Laboratory data

Experiment gives ThO2 a Young's modulus of 248 GPa.